Experimental results

TiO0.807 (high-temperature form, defective NaCl structure, for Ti) | measured | diffusion prefactor D0 0.3 cm²/s
Fe0.485Al0.515 (B2, single-exponential fit, for Fe) | measured | diffusion prefactor D0 18200 cm²/s
Fe3Al (A2/B2, approximate composition, for Cr) | measured | diffusion prefactor D0 8.6 cm²/s
Si (for Si) | measured | diffusion prefactor D0 1460 cm²/s
Au5Al2 (approximate, from intermetallic layer growth; techniques not mutually consistent, for Au, 594 to 672 K) | measured | diffusion prefactor D0 0.04 cm²/s
Ni0.507Co0.493 (for Ni, 1377 to 1620 K) | measured | diffusion prefactor D0 0.25 cm²/s
Si (apparent diffusivity, dissociative mechanism, for Au) | measured | diffusion prefactor D0 11500 cm²/s
Hf (polycrystal, β, for Hf, 2068 to 2268 K) | measured | diffusion prefactor D0 0.0012 cm²/s
Ag (interdiffusion, 0-8.5 at.% Mn, for Mn, 849 to 1206 K) | measured | diffusion prefactor D0 0.18 cm²/s
GaAs (with Q = 2.64 eV, for Au) | measured | diffusion prefactor D0 29 cm²/s
Ge (for Ge, 673 to 1173 K) | measured | diffusion prefactor D0 7.8 cm²/s
Zn (hexagonal, for Zn, along c, 513 to 691 K) | measured | diffusion prefactor D0 0.13 cm²/s
Xe (solid, from 130 K to triple point, for Xe) | measured | diffusion prefactor D0 9.7 cm²/s
Ti (α, chemical diffusion, solid solution range, for Mo, 873 to 1073 K) | measured | diffusion prefactor D0 3.5e-08 cm²/s
Ge (for Li) | measured | diffusion prefactor D0 0.009 cm²/s
SiO2 (quartz, H-D exchange in OH-containing crystals, below 620 C, for H) | measured | diffusion prefactor D0 5e-05 cm²/s